Experimental results

compound	Curie temperature (experimental) [°C]
MnBi (film, hexagonal structure)	360
Fe7S8 (pyrrhotite, monoclinic)	320
Ni0.4Fe2.6O4 (Fd-3m, spinel)	575
Fe (α (bcc), ferrite, very low carbon content)	770
Mn0.1Mg0.9Fe2O4 (Fd-3m, spinel)	290
Fe	771
Fe7S8 (4c monoclinic pyrrhotite)	315
Ni50.0Mn28.9Ga21.1	94
Mn53.3Al45C1.7 (P4/mmm, τ, L1_0, melt-spun and annealed ribbon, minor Mn3AlC precipitates)	268
Fe0.879Si0.121 (polycrystal, Fe-6.5 wt% Si, rapidly quenched)	700
Fe0.651Ni0.337Mo0.012 (2Mo-34.5Ni-63.5Fe wt%, cold rolled and hydrogen annealed)	160
Mg1.1Fe1.8Sn0.1O4 (Fd-3m, spinel, quenched from 900 C)	242
Co5Y (P6/mmm, CaCu5 type, approximate)	650
Fe79B15.5Si3.5C2 (amorphous)	420
Ni0.63Co0.37	746.4
CaFe4O7 (ceramic, 0.6 mol% Y2O3 added)	103
Ba2FeReO6 (perovskite)	43
Fe50Al25Cr25 (approximate, annealed 48 h at 475 C)	135
Co0.9Ti0.1 (α)	850
Ni (99.99% anode nickel, rounded value)	360
MgGa0.4Fe1.6O4 (Fd-3m, polycrystal, spinel, quenched)	220
LaCo5 (P6/mmm, CaCu5 type)	567
Fe7S8 (4C pyrrhotite, monoclinic)	325
Fe (electrolytic iron)	769